Values from experiment

Ta (at 1600 nm) | experimental | reflectance 88 %
Fe (at 650 nm) | experimental | reflectance 60 %
Fe2O3 (hematite, white light (3050 K source), relative to pyrite 54.5%, mean over orientations, 298 K) | experimental | reflectance 27.5 %
Au (film, at 220 nm, normal incidence, mirror coating) | experimental | reflectance 27.5 %
MnO(OH) (manganite, white light (3050 K source), relative to pyrite 54.5%, mean over orientations, 298 K) | experimental | reflectance 17 %
GaAs (at 1060 nm, crystalline, typical value, 298 K) | experimental | reflectance 31 %
Ag (at 1000 nm, polished surface) | experimental | reflectance 97 %
FeS2 (at 700 nm, marcasite, minimum) | experimental | reflectance 46 %
PbBi2Te2S2 (at 460 nm, aleksite) | experimental | reflectance 51.4 %
ZrO2 (at 20500 nm, reststrahlen peak maximum, 298 K) | experimental | reflectance 78 %
Cu2S (chalcocite) | experimental | reflectance 32 %
V (at 10600 nm, listed for 9-11 um band) | experimental | reflectance 92 %
Ag2Te (at 586 nm, hessite, natural mineral, mean over grains and orientations) | experimental | reflectance 37.8 %
Ag (at 605 nm, 298 K) | experimental | reflectance 94 %
Cu3FeS4 (at 400 nm, idaite, R2, polarised) | experimental | reflectance 17.7 %
Ni (at 2000 nm) | experimental | reflectance 83.5 %